Reported measurements

Experiments find that PbTe has a melting point of 1190 K. Experiment gives Be3N2 a melting point of 2513 K. Experiments find that Mn3Nd2(NO3)12(H2O)24 (congruent, tetracosahydrate) has a melting point of 350.2 K. Experiment gives CsI (Pm-3m) a melting point of 898 K. Experiment gives ErBr3 a melting point of 1196 K. Experiment gives Np (bcc) a melting point of 913 K. Experiments find that SiBr4 has a melting point of 278.65 K. Experiments find that Li2BeF4 (hexagonal) has a melting point of 732 K.